Experiment gives Ti2SC (polycrystal, 211 MAX phase, 300 N load, 3-5 um grains) a Vickers hardness of 7.5 GPa.
Experiments find that Si3N4 (ceramic, commercial substrate, likely contains sintering aids) has a Vickers hardness of 15 GPa.
Experiments find that Al2O3 (ceramic, 1000 g load, 99.5% alumina, >99% dense, microwave-annealed 1400 C, 40 mm tile) has a Vickers hardness of 15.3 GPa.
Experiments find that Y4Al2O9 (ceramic, intrinsic, dense SPS ceramic) has a Vickers hardness of 4.3 GPa.
Experiments find that GaAs ((100) face, undoped, load 50 gf, 298 K) has a Vickers hardness of 6.9 GPa.
Experiments find that Ag (polycrystal, annealed bulk) has a Vickers hardness of 0.2 GPa.
Experiment gives Mg3Si4O10(OH)2 (talc, at 10 um indent diagonal) a Vickers hardness of 0.02 GPa.
Experiment gives Al2O3 (ceramic, >99.9 wt% pure) a Vickers hardness of 19.3 GPa.
Experiments find that Pt0.8Ir0.2 (annealed) has a Vickers hardness of 1.8 GPa.